Values from experiment

Task: give the experimental result for Co (approximate value, 293 K).
Answer: resistivity 5 μΩ cm